Q: What density has been measured for BP (diamond-like)?
A: 2.966 g/cm³.

Task: give the experimental result for SiO2 (amorphous, film).
Answer: density 2.14 g/cm³

Task: give the experimental result for H2O (C2/c, ice V, high-pressure phase recovered to zero pressure, 98 K).
Answer: density 1.231 g/cm³

Task: give the experimental result for LiIn2Ba3N0.83 (cubic, calculated from X-ray cell).
Answer: density 5.289 g/cm³

Q: What density has been measured for Fe (α, bcc)?
A: 7.875 g/cm³.

Q: What density has been measured for Mn3O4 (tetragonal, 298 K)?
A: 4.84 g/cm³.

Q: What density has been measured for NdS (cubic)?
A: 6.36 g/cm³.

Task: give the experimental result for Mg6Cr2(OH)16CO3(H2O)4 (stichtite, approximate, from specific gravity).
Answer: density 2.16 g/cm³

Q: What density has been measured for BiFeO3 (hexagonal)?
A: 8.37 g/cm³.

Task: give the experimental result for Pb8Mn(Si2O7)3 (R-3c, barysilite, calculated from X-ray cell).
Answer: density 6.84 g/cm³

Q: What density has been measured for ThSiS (powder, tetragonal, experimental density)?
A: 7.37 g/cm³.

Q: What density has been measured for Cs3Yb(SO4)3 (R3c, rhombohedral)?
A: 4.05 g/cm³.

Q: What density has been measured for GdB12 (cubic)?
A: 4.475 g/cm³.

Task: give the experimental result for Co (wrought, probably hexagonal, highest observed).
Answer: density 8.92 g/cm³

Q: What density has been measured for Ag3PO4 (P-43n)?
A: 6.37 g/cm³.

Task: give the experimental result for PbAgSb3S6 (measured, natural mineral).
Answer: density 5.35 g/cm³

Q: What density has been measured for (Y2O3)0.999(ThO2)0.001 (cubic, theoretical density)?
A: 5.01 g/cm³.

Task: give the experimental result for Ta (cubic).
Answer: density 16.4 g/cm³

Task: give the experimental result for TiO2 (powder, anatase, pigment, specific gravity).
Answer: density 3.9 g/cm³

Task: give the experimental result for K2EuGeSe5 (monoclinic, calculated from X-ray cell, 167 K).
Answer: density 4.404 g/cm³

Task: give the experimental result for GaSb (F-43m, zincblende, 300 K).
Answer: density 5.61 g/cm³

Task: give the experimental result for U3Si.
Answer: density 15.59 g/cm³

Task: give the experimental result for Sr2AlCO3F5 (stenonite).
Answer: density 3.86 g/cm³

Q: What density has been measured for VOSO4 (P4/n, powder, α, X-ray density)?
A: 3.36 g/cm³.